{"formula": "ZnSe (polycrystal, hot-pressed Irtran)", "source": "experimental", "Knoop hardness [kgf/mm²]": 150}
{"formula": "Mo2C", "source": "experimental", "Knoop hardness [kgf/mm²]": 1800}
{"formula": "SiC (ceramic, 1000 g load, direct sintered, density 3.10 g/cm3)", "source": "experimental", "Knoop hardness [kgf/mm²]": 2800}
{"formula": "NaCl (Fm-3m, rocksalt, along [110])", "source": "experimental", "Knoop hardness [kgf/mm²]": 16}
{"formula": "Cu (10 g load, mechanically polished)", "source": "experimental", "Knoop hardness [kgf/mm²]": 36.3}
{"formula": "LiF", "source": "experimental", "Knoop hardness [kgf/mm²]": 110}
{"formula": "BaF2 (Fm-3m, fluorite)", "source": "experimental", "Knoop hardness [kgf/mm²]": 82}
{"formula": "LiF (Fm-3m, (100) face, NaCl structure, along [110])", "source": "experimental", "Knoop hardness [kgf/mm²]": 103}